Laboratory data

When CsI (CsCl type) is measured, the band gap is 6.1 eV.
When Ru2Si3 (tetragonal, high-temperature phase, above 1200 K, high-temperature resistivity) is measured, the band gap is 0.44 eV.
Researchers measured MoTe2 (approximate) and found that its band gap is 1.0 eV.
Researchers measured ZnS (cubic, direct, 0 K) and found that its band gap is 3.84 eV.
When HNdTa2O7 (powder) is measured, the band gap is 4.36 eV.
Researchers measured GaTe (layered, 0 K) and found that its band gap is 1.8 eV.
When WSe2 (2H, indirect) is measured, the band gap is 1.33 eV.
When AgBr (probably from optical gap) is measured, the band gap is 2.8 eV.